Laboratory data

MoO3 (at 589 nm, greatest principal value) was studied experimentally, and its refractive index equals 2.37.

As measured, K2PtCl6 (at 589 nm, cubic) is found to have a refractive index of 1.83.